| compound | density [g/cm³], measured |
|---|---|
| CaMgSi2O6 (diopside, specific gravity) | 3.4 |
| K4MnCl6 (chloromanganokalite) | 2.3 |
| Al3(PO4)(OH)6(H2O)6 (evansite, natural, yellow, 1.92 wt% Fe2O3) | 1.9 |
| Mg3B2(OH)6(PO4)2(H2O)6 (P-1, lünebergite) | 2.2 |
| NH4N(NO2)2 (solid, 293 K) | 1.8 |
| P (white (yellow), P4) | 1.8 |
| SiO2 (P222, tridymite (low, orthorhombic)) | 2.3 |
| CrPO4(H2O)6 (C2/c, monoclinic) | 2.1 |
| UO2 (ceramic, 0 to 5% porosity) | 11 |
| Mn44Zn6Mg4Fe2(AsO3)4(AsO4)6(SiO4)12(OH)36 (P6322, kraisslite, calculated from X-ray cell) | 3.9 |
| TiO2 (P42/mnm, rutile, specific gravity of natural mineral) | 4.2 |
| Zn2(SeO3)Cl2 (Pccn, sophiite, from X-ray cell) | 3.6 |
| Mn3(PO4)(BO3)(H2O)3 (Pnma, seamanite) | 3.1 |
| SrO2 (I4/mmm, tetragonal) | 4.7 |
| CoAs (orthorhombic, 298 K) | 8.2 |
| Lu5Si4 | 8.7 |
| Pb2(BO2)(OH)SO4 (monoclinic) | 6.2 |
| KGaGe1.37Sn0.63Se6 (monoclinic, calculated from the X-ray cell) | 4.4 |
| CoSbSe (marcasite type, 298 K) | 7.7 |
| Ca9.715B6C1.43N10.57 (cubic, X-ray density) | 2.6 |
| LuF3 (293 K) | 8.3 |
| BN (hexagonal, graphite-like, crystal specific gravity) | 2.2 |
| CdInSe2 (tetragonal (β)) | 5 |
| KGe (cubic) | 2.9 |
| Ba8Si2US14 (monoclinic, calculated from X-ray cell, 100 K) | 4.4 |
| Zn2(AsO4)(OH) (paradamite) | 4.5 |
| Na6Be2Al2Si16O39(OH)2(H2O)1.5 (leifite, calculated from X-ray cell) | 2.6 |
| Na2SO3(H2O)7 (P21/c, X-ray density) | 1.6 |
| PuO2F2 (rhombohedral, UO2F2 type, X-ray density) | 6.5 |
| La1.775Sr0.225CuO4 (I4/mmm) | 6.9 |
| H2O (ice, given as specific gravity) | 0.91 |
| Pb (99.9% purity, 295 K) | 11 |